Measured properties

Task: give the experimental result for AlN.
Answer: band gap 6.1 eV

Q: What band gap has been measured for InSe (direct)?
A: 1.3 eV.

Task: give the experimental result for Na2KSb (cubic, p-type photocathode).
Answer: band gap 1.0 eV

Task: give the experimental result for CeO2.
Answer: band gap 3.5 eV

Task: give the experimental result for ZnIn2Se4 (I-4, defect chalcopyrite, 298 K).
Answer: band gap 1.8 eV

Task: give the experimental result for GaN (low temperature, relaxed (strain-free)).
Answer: band gap 3.5 eV

Q: What band gap has been measured for KLaZr0.3Ti0.7O4 (powder)?
A: 3.9 eV.

Task: give the experimental result for InSb (amorphous, electrical (thermal) gap, conductivity versus temperature).
Answer: band gap 0.6 eV

Task: give the experimental result for CdS (film, hexagonal, chemical bath deposited).
Answer: band gap 2.6 eV

Q: What band gap has been measured for TaON (n-type)?
A: 2.4 eV.

Task: give the experimental result for SnTe (Fm-3m, rock-salt, direct, 0 K).
Answer: band gap 0.3 eV

Task: give the experimental result for SbSI (Pnma, paraelectric, indirect, light polarised perpendicular to c, indirect absorption edge analysis, in the basal plane, 297 K).
Answer: band gap 1.9 eV

Task: give the experimental result for PbSe (Fm-3m, rock-salt, direct, 4 K).
Answer: band gap 0.2 eV

Task: give the experimental result for ZnFe2O4.
Answer: band gap 2.0 eV

Task: give the experimental result for ZnS (F-43m, zincblende, direct, 0 K).
Answer: band gap 3.8 eV

Task: give the experimental result for PbI2 (direct, 298 K).
Answer: band gap 2.3 eV

Task: give the experimental result for Cs2TiI6.
Answer: band gap 1.0 eV

Q: What band gap has been measured for PbSe (film, direct, unstressed film removed from substrate, magnetoabsorption, 77 K)?
A: 0.2 eV.

Task: give the experimental result for In2O3 (bixbyite, approximate).
Answer: band gap 3.0 eV

Q: What band gap has been measured for Xe (solid, direct)?
A: 9.3 eV.

Task: give the experimental result for AlN (P63mc, wurtzite, 0 K).
Answer: band gap 6.2 eV

Q: What band gap has been measured for GaAs0.23Sb0.77 (polycrystal, photoconductivity, 100 K)?
A: 0.7 eV.

Q: What band gap has been measured for ZnS (approximate, fundamental absorption edge)?
A: 3.7 eV.

Q: What band gap has been measured for K3Ga3(Ge4.95Si2.05)Se20 (monoclinic)?
A: 2.1 eV.

Task: give the experimental result for TiO2 (film, polycrystalline, chemical bath deposited, 1.5 M precursors).
Answer: band gap 3.4 eV

Task: give the experimental result for NaNbO3 (cubic perovskite).
Answer: band gap 3.3 eV

Task: give the experimental result for Nb2O5 (amorphous, film, anodic oxide on Nb).
Answer: band gap 3.4 eV

Task: give the experimental result for Na6Pb3(PS4)4 (β (cubic)).
Answer: band gap 2.6 eV

Q: What band gap has been measured for CdSe (α, 298 K)?
A: 1.7 eV.

Task: give the experimental result for SnS (film, orthorhombic, indirect, chemical bath deposited).
Answer: band gap 1.1 eV

Task: give the experimental result for SiC (6H, indirect).
Answer: band gap 2.8 eV

Task: give the experimental result for TiO2 (probably anatase).
Answer: band gap 3.2 eV